{"formula": "TbPdSn (Pnma, TiNiSi type, for Tb)", "source": "experimental", "effective paramagnetic moment [μB]": 10}
{"formula": "IrF6 (from Curie-Weiss fit, for Ir)", "source": "experimental", "effective paramagnetic moment [μB]": 2.9}